Reported measurements

Experiments find that Li22Si5 (F-43m) has a density of 1.181 g/cm³.

Experiment gives ThB4 (tetragonal, theoretical density) a density of 8.45 g/cm³.

Experiment gives Ca2Zn2(OH)2Si2O7(H2O) (clinoedrite) a density of 3.33 g/cm³.

Experiments find that NH4Cl (sal ammoniac) has a density of 1.53 g/cm³.

Experiments find that Na10Th2(SO4)9(H2O)5 has a density of 3.148 g/cm³.

Experiment gives MgCl2 (R-3m, chloromagnesite, synthetic) a density of 2.325 g/cm³.

Experiment gives TiH1.95 (powder, approximate value, nonstoichiometric hydride of typical composition) a density of 3.76 g/cm³.

Experiments find that LiF (doped with Mg and Ti) has a density of 2.64 g/cm³.

Experiments find that (ZrO2)0.97(Y2O3)0.03 (ceramic, hot isostatically pressed) has a density of 6.045 g/cm³.

Experiment gives (NH4)2Fe(SO4)2(H2O)6 (P21/c, mohrite) a density of 1.864 g/cm³.

Experiments find that Al23O27N5 (ceramic, cubic ALON, 293 K) has a density of 3.69 g/cm³.

Experiment gives PuB4 (tetragonal, theoretical density) a density of 9.36 g/cm³.